Values from experiment

When GaAs (pure material, 300 K) is measured, the electron mobility is 8500 cm²/(V s).
Researchers measured Mg2Si (film, 4.2e+19 carriers per cm³, Al-doped, n-type, polycrystalline sputtered film on glass, Hall) and found that its electron mobility is 1.7 cm²/(V s).
Researchers measured SnSe2 (P-3m1, trigonal, 77 K) and found that its electron mobility is 66 cm²/(V s).
Researchers measured In2O3 (film, 8e+19 carriers per cm³, Zr-doped, approximate) and found that its electron mobility is 170 cm²/(V s).